Reported measurements

[lab-measured] NbB: density = 7.6 g/cm³
[lab-measured] Ga6Sb34S60 (amorphous): density = 4.1 g/cm³
[lab-measured] Bi0.9Gd0.1FeO3 (ceramic, X-ray density, nominal composition, minor impurity phases present): density = 8.3 g/cm³
[lab-measured] ReSi1.75 (300 K): density = 10 g/cm³
[lab-measured] AgBiS2 (matildite, calculated from X-ray cell): density = 7 g/cm³
[lab-measured] Ta3P: density = 15 g/cm³
[lab-measured] Ba(UO2)2(PO4)2(H2O)10 (P4/nnc, uranocircite II, X-ray density): density = 3.5 g/cm³
[lab-measured] Li2HgSnSe4 (calculated from X-ray cell): density = 5.2 g/cm³
[lab-measured] Ge (Fd-3m, diamond cubic, 293 K): density = 5.3 g/cm³
[lab-measured] MnFe2O4 (Fd-3m, jacobsite, spinel, 298 K): density = 5 g/cm³
[lab-measured] Pb13CuSb7S24 (Pmn21, calculated from X-ray cell): density = 6.4 g/cm³
[lab-measured] Ti0.9V0.1C0.4 (fcc): density = 4.5 g/cm³
[lab-measured] Ni0.728Fe0.3Si1.951 (ξ): density = 4.9 g/cm³
[lab-measured] BaCO3 (Pnma, witherite): density = 4.2 g/cm³
[lab-measured] Rb2S2: density = 2.8 g/cm³
[lab-measured] Fe3O4 (magnetite): density = 5.2 g/cm³